Values from experiment

[lab-measured] YMnSi (P4/nmm, PbFCl type, sample synthesized at 1300 C and 1.0 GPa, for Mn): effective paramagnetic moment = 2.3 μB
[lab-measured] Ni(NO3)2(H2O)6 (from molar susceptibility, diamagnetic correction neglected, for Ni): effective paramagnetic moment = 3.24 μB
[lab-measured] MgGa1.25Mn0.75O4 (for Mn): effective paramagnetic moment = 4.21 μB
[lab-measured] Co (Fm-3m, β, for Co): effective paramagnetic moment = 3.15 μB
[lab-measured] CaCoO3 (Pm-3m, cubic perovskite, for Co): effective paramagnetic moment = 4.1 μB
[lab-measured] CoCl2 (for Co): effective paramagnetic moment = 5.33 μB
[lab-measured] Cr0.03Pd0.77Si0.20 (amorphous, dilute 3d impurity, x about 0.03, for Cr): effective paramagnetic moment = 3.6 μB
[lab-measured] PrRh4Sb9Sn3 (Im-3, filled skutterudite, for Pr, 100 to 200 K): effective paramagnetic moment = 3.78 μB
[lab-measured] MnF4 (for Mn): effective paramagnetic moment = 3.84 μB
[lab-measured] VI2 (for V): effective paramagnetic moment = 4.07 μB
[lab-measured] CuF2(H2O)2 (for Cu, 300 K): effective paramagnetic moment = 1.94 μB
[lab-measured] K3MoCl6(H2O)12 (from susceptibility, for Mo): effective paramagnetic moment = 3.6 μB
[lab-measured] NiCl2 (CdCl2 type, for Ni): effective paramagnetic moment = 3.32 μB
[lab-measured] ErPdSb (F-43m, MgAgAs type, for Er): effective paramagnetic moment = 9.77 μB
[lab-measured] ErAu2 (I4/mmm, for Er): effective paramagnetic moment = 9.45 μB
[lab-measured] NdRu4Sb12 (Im-3, filled skutterudite, low-temperature Curie-Weiss fit, for Nd): effective paramagnetic moment = 2.36 μB
[lab-measured] (NH4)2Co(SO4)2(H2O)6 (average of principal values, for Co, 296 K): effective paramagnetic moment = 4.87 μB
[lab-measured] K2RuCl5 (for Ru): effective paramagnetic moment = 1.8 μB
[lab-measured] SmH2 (apparent moment at ordinary temperatures, for Sm): effective paramagnetic moment = 1.625 μB
[lab-measured] Fe0.009Au0.991 (spin-glass alloy, clusters may enhance moment, for Fe): effective paramagnetic moment = 3.4 μB
[lab-measured] KCrF3 (for Cr, 85 to 350 K): effective paramagnetic moment = 4.9 μB
[lab-measured] GdNi2Ge2 (for Gd): effective paramagnetic moment = 8.6 μB
[lab-measured] K2MnF5(H2O) (P21/m, for Mn, 303 K): effective paramagnetic moment = 3.87 μB
[lab-measured] CoGa1.5Rh0.5O4 (Fd-3m, spinel, quenched from 1273 K, for Co): effective paramagnetic moment = 4.82 μB